Ge₈Sb₂Te₁₁ exhibits a band gap of about 0.58 eV.

Pb₂GeSe₄ has a band gap of about 1.42 eV.

Another example is PbGeS₃, with a band gap of 2.57 eV.

With a band gap of approximately 2.74 eV, rubidium germanium tribromide (RbGeBr₃) is a semiconductor.